Reported measurements

Q: What magnetic order has been measured for TbB2 (P6/mmm, AlB2 type)?
A: ferromagnetic.

Task: give the experimental result for MnSiF6(H2O)6 (R-3).
Answer: magnetic order antiferromagnetic

Q: What magnetic order has been measured for ThMn2Si2 (Mn moments)?
A: antiferromagnetic.

Q: What magnetic order has been measured for Ca3Ru2O7 (A-type, ferromagnetic bilayers stacked antiferromagnetically)?
A: antiferromagnetic.

Q: What magnetic order has been measured for Yb3Pt4 (R-3, zero field)?
A: antiferromagnetic.

Q: What magnetic order has been measured for Ba6Co6ClO15.5?
A: antiferromagnetic.

Task: give the experimental result for YbTiO3 (perovskite, at low temperature; ferromagnetic below Curie temperature).
Answer: magnetic order ferrimagnetic

Task: give the experimental result for TiCoSn.
Answer: magnetic order ferromagnetic

Task: give the experimental result for TmRh2Si2.
Answer: magnetic order antiferromagnetic

Q: What magnetic order has been measured for Gd (low-temperature phase)?
A: ferromagnetic.

Task: give the experimental result for DyAl2.
Answer: magnetic order ferromagnetic

Task: give the experimental result for Ca0.85Sr0.15CuO2 (powder, tetragonal).
Answer: magnetic order antiferromagnetic